Measured properties

Q: What unit cell has been measured for Fe (α (bcc), 1185 K)?
A: a = 2.892 Å.

Task: give the experimental result for (NH4)2SbBr6 (Fm-3m, K2PtCl6 type).
Answer: unit cell a = 10.67 Å

Q: What unit cell has been measured for NaAlSi3O8 (albite, triclinic, highly Al/Si ordered)?
A: a = 8.16 Å, b = 12.77 Å, c = 7.17 Å.

Q: What unit cell has been measured for DyBa2Cu3O7 (orthorhombic 123)?
A: b = 3.894 Å.

Task: give the experimental result for B5H9 (I4mm, tetragonal, 158 K).
Answer: unit cell a = 7.16 Å, c = 5.38 Å

Q: What unit cell has been measured for Na3PaF8 (I4/mmm, tetragonal)?
A: a = 5.487 Å, c = 10.89 Å.

Q: What unit cell has been measured for NdNi2Ge2 (I4/mmm, CeAl2Ga2 type)?
A: a = 4.115 Å, c = 9.842 Å.

Task: give the experimental result for U2O5 (orthorhombic).
Answer: unit cell a = 8.27 Å, b = 31.65 Å, c = 6.72 Å

Q: What unit cell has been measured for KZnF3 (E2_1 (perovskite type))?
A: a = 4.06 Å.

Task: give the experimental result for Li0.5Mn0.7Ga1.8O4 (spinel-type, cubic).
Answer: unit cell a = 8.287 Å

Task: give the experimental result for Cu2ZnSnSe4 (tetragonal).
Answer: unit cell a = 5.694 Å

Task: give the experimental result for Zr(Al0.1667Co0.8333)2 (Fd-3m, C15).
Answer: unit cell a = 7.025 Å

Q: What unit cell has been measured for Cu3SiMg2 (P63/mmc, C36, phase stable above 870 C)?
A: a = 5 Å, c = 16 Å.

Q: What unit cell has been measured for Sr2TiO4 (body-centred tetragonal)?
A: a = 3.88 Å, c = 12.6 Å.

Task: give the experimental result for MnSeO4(H2O)2.
Answer: unit cell a = 10.44 Å, b = 10.54 Å, c = 9.25 Å

Task: give the experimental result for NaMo2P3O13 (ε).
Answer: unit cell a = 6.352 Å, b = 7.448 Å, c = 10.991 Å

Task: give the experimental result for CrB (orthorhombic).
Answer: unit cell a = 2.96 Å

Task: give the experimental result for Pt2Si (tetragonal).
Answer: unit cell a = 3.933 Å, c = 5.91 Å

Q: What unit cell has been measured for TmTc2 (P63/mmc, MgZn2 type (C14))?
A: a = 5.334 Å, c = 8.775 Å.

Task: give the experimental result for Cs(UO2)(SeO3)(HSeO3)(H2O)3 (P21/n setting).
Answer: unit cell a = 8.673 Å, b = 10.452 Å, c = 13.235 Å

Q: What unit cell has been measured for Bi2Sr2Ca2Cu3O10 (2223, tetragonal, oxygen content nominal)?
A: a = 3.82 Å, c = 37.1 Å.

Task: give the experimental result for Ga6Rb0.67O9.33 (mullite type).
Answer: unit cell a = 8.009 Å, b = 8.018 Å, c = 3.042 Å

Task: give the experimental result for Y6O5F8 (6F orthorhombic fluorite superstructure).
Answer: unit cell b = 33 Å

Task: give the experimental result for ZnCrMnO4 (tetragonal spinel).
Answer: unit cell a = 8.25 Å, c = 8.62 Å

Q: What unit cell has been measured for Ca5(Si3O8(OH))2 (clinotobermorite 9 Å, triclinic MDO2 polytype, C-centred triclinic cell)?
A: a = 11.16 Å, b = 7.3 Å, c = 9.58 Å.

Task: give the experimental result for CaPb3 (cP4).
Answer: unit cell a = 4.9 Å

Q: What unit cell has been measured for Ga6Pr (P4/nbm, Ga6Pu type)?
A: a = 6.015 Å, c = 7.64 Å.

Q: What unit cell has been measured for Ba3IrTi2O9 (P63/mmc, hexagonal BaTiO3 type)?
A: a = 5.74 Å, c = 14.2 Å.

Q: What unit cell has been measured for Na3ScF6 (β, cryolite type)?
A: b = 5.81 Å, c = 8.12 Å.

Task: give the experimental result for XeO2F2 (orthorhombic).
Answer: unit cell a = 6.443 Å, b = 6.288 Å, c = 8.312 Å

Task: give the experimental result for Er2Ru3Si4.6 (P4/mnc, Sc2Fe3Si5 type).
Answer: unit cell a = 10.656 Å, c = 5.578 Å

Q: What unit cell has been measured for RbH2PO4 (powder, ferroelectric orthorhombic, 77 K)?
A: a = 10.8 Å, b = 10.672 Å, c = 7.242 Å.